composition	elastic constant C66 (experimental) [GPa]
In (tetragonal, adiabatic, 300 K)	12.2
In (I4/mmm, body-centered tetragonal, adiabatic, 298 K)	12.1
SiO2 (α-quartz, isothermal, constant electric field, 298 K)	39.88
UPt3 (P63/mmc, hexagonal, 300 K)	83.7
NaMgF3 (orthorhombic perovskite, 298 K)	50
Zr (P63/mmc, α, 298 K)	35.3
NH4H2AsO4 (I-42d, 293 K)	6.2
LiNbO3 (from (c11-c12)/2)	75